Reported measurements

composition & method & linear thermal expansion coefficient [10⁻⁶/K] \\
\hline
InN (in the basal plane, 560 K) & experiment & 5.7 \\
TiC (298 K) & experiment & 6.4 \\
Mg2TiO4 (Fd-3m, powder, qandilite, 25 C term of polynomial fit to lattice parameters over 25-890 C, 298 K) & experiment & 9.2 \\
Zr2PbC (polycrystal, 211 MAX phase) & experiment & 8.2 \\
Pt (Fm-3m, fcc, 273 to 1273 K) & experiment & 9.9 \\
Pu (β, 406 to 470 K) & experiment & 34 \\
CaWO4 (I41/a, powder, scheelite, along c, 298 to 1273 K) & experiment & 21 \\
SiC (ceramic, pressureless sintered, 3.10 g/cm3, 298 to 673 K) & experiment & 3.5 \\
Al2O3 (R-3c, ceramic, α (corundum), 99.5% alumina, 3.87 g/cm3, 298 to 473 K) & experiment & 6.9 \\
ThO2 (1200 K) & experiment & 11 \\
RbNaCaTh(Si8O20) (tetragonal, along a, 573 K) & experiment & 3.2 \\
SiC (ceramic, dense sintered, 1% open porosity, 293 to 1273 K) & experiment & 4.5 \\
W (293 to 3273 K) & experiment & 6.6 \\
NdBa0.5Sr0.5Co1.8Cu0.2O5.42 (P4/mmm, ceramic, tetragonal double perovskite, mean, in air, 873 to 1173 K) & experiment & 25 \\
Tm (along c, 298 K) & experiment & 22 \\
Lu2W3O12 (along c, 473 to 1073 K) & experiment & -5.7 \\
Al6Si2O13 (ceramic, mullite) & experiment & 5.8 \\
BaBiB11O19 (polycrystal, crystallised glass, 615 C 24 h, 293 to 573 K) & experiment & 5 \\
ZnO (along c, 313 K) & experiment & 3.2 \\
Be3Al2(SiO3)6 (P6/mcc, beryl, along c, 313 K) & experiment & -1.1 \\
ZrC (Fm-3m, rocksalt, 298 K) & experiment & 7.5 \\
Cu0.706Zn0.294 (293 K) & experiment & 20 \\
HgSe (300 K) & experiment & 5.5 \\
Ba2FeMoO6 (perovskite, oxygen-deficient, in N2, 300 to 1273 K) & experiment & 13 \\